Experimental results

By experiment, one obtains for Sn (for Sn, along [001], 451 to 495 K) an activation energy of diffusion of 26 kcal/mol. Measurements on Ca5(PO4)3F (apatite, for He) yield an activation energy of diffusion of 33 kcal/mol. Measurements on Hf (polycrystal, β, contains 2.7% Zr, for Hf, 2058 to 2433 K) yield an activation energy of diffusion of 44 kcal/mol. Measurements on Li (Im-3m, bcc, for Cu, 323 to 454 K) yield an activation energy of diffusion of 9.2 kcal/mol.